Measured properties

Measurements on Ge (73 K) yield an elastic constant C44 of 68 GPa.
Measurements on C (fcc-based) yield an elastic constant C44 of 576 GPa.
By experiment, one obtains for Ni (298 K) an elastic constant C44 of 119 GPa.
By experiment, one obtains for NiZr2 (tetragonal, 293 K) an elastic constant C44 of 24 GPa.